Experimental results

According to lab measurements, PtS2 (P-3m1, 298 K) has a heat capacity of 67 J/(mol K). According to lab measurements, Y2O3 (298.26 K) has a heat capacity of 102 J/(mol K). According to lab measurements, NaAlSi3O8 (low albite, 298 K) has a heat capacity of 205 J/(mol K). In the laboratory, Gd (near Curie point, in field of 200 kA/m) shows a heat capacity of 50 J/(mol K).